Reported measurements

When Ca3(PO4)2 (298 K) is measured, the formation enthalpy is -4137.6 kJ/mol.
Researchers measured NaAlSiO4 (298 K) and found that its formation enthalpy is -2094.7 kJ/mol.
When Sr(OH)2 is measured, the formation enthalpy is -969 kJ/mol.
Researchers measured WB (tetragonal, 298 K) and found that its formation enthalpy is -71.1 kJ/mol.
When CoBr2 (P-3m1, C6, 298 K) is measured, the formation enthalpy is -220.9 kJ/mol.
When TiP (298 K) is measured, the formation enthalpy is -282.8 kJ/mol.
Researchers measured MgCO3 (R-3c, magnesite, 298 K) and found that its formation enthalpy is -1113.6 kJ/mol.
When SnS2 (298 K) is measured, the formation enthalpy is -153.5 kJ/mol.
When BeBr2(NH3)10 (298.15 K) is measured, the formation enthalpy is -1461 kJ/mol.
When FeCl2 (trigonal) is measured, the formation enthalpy is -342 kJ/mol.
Researchers measured MgCl2 (trigonal) and found that its formation enthalpy is -641 kJ/mol.
Researchers measured AsS (realgar (β), 298 K) and found that its formation enthalpy is -30.9 kJ/mol.
When Cu2O (298 K) is measured, the formation enthalpy is -169 kJ/mol.
When SmBr3 (298 K) is measured, the formation enthalpy is -857.3 kJ/mol.
Researchers measured La2(SeO3)3 (298 K) and found that its formation enthalpy is -2852.2 kJ/mol.
Researchers measured BaNH (298 K) and found that its formation enthalpy is -225 kJ/mol.
Researchers measured SmF3 and found that its formation enthalpy is -1695.9 kJ/mol.
When RbO2 (298 K) is measured, the formation enthalpy is -284.7 kJ/mol.
Researchers measured CdS (hexagonal, 298 K) and found that its formation enthalpy is -149.4 kJ/mol.
When FeS2 (marcasite, 298 K) is measured, the formation enthalpy is -154.3 kJ/mol.
When TaSi2 (298 K) is measured, the formation enthalpy is -115.9 kJ/mol.
When Cr2O3 is measured, the formation enthalpy is -1124 kJ/mol.
Researchers measured RbBr (298 K) and found that its formation enthalpy is -389.1 kJ/mol.
When CaCl2 (298 K) is measured, the formation enthalpy is -786 kJ/mol.